Values from experiment

Experiment gives Ru (P63/mmc, hcp, volume plasmon from optical data, not electron energy loss) a bulk plasmon energy of 10.2 eV.

Experiments find that C (polycrystal, graphite, pi + sigma plasmon) has a bulk plasmon energy of 27 eV.

Experiments find that Mo ((100) face, broad peak, about 8 eV half-height width, approximate centre) has a bulk plasmon energy of 23 eV.

Experiments find that Sb has a bulk plasmon energy of 15 eV.

Experiment gives PbTe a bulk plasmon energy of 14.15 eV.

Experiments find that MoSe2 (pi plasmon only, q perpendicular to c, in the basal plane) has a bulk plasmon energy of 8 eV.

Experiments find that Li2CO3 has a bulk plasmon energy of 24 eV.

Experiment gives Ti a bulk plasmon energy of 17.2 eV.

Experiments find that Ca has a bulk plasmon energy of 8.7 eV.

Experiments find that LaB6 (approximate; conduction-electron plasmon screened by interband transitions, optical loss function peak) has a bulk plasmon energy of 2 eV.

Experiment gives V2GeC a bulk plasmon energy of 23 eV.

Experiment gives Ge (approximate) a bulk plasmon energy of 16 eV.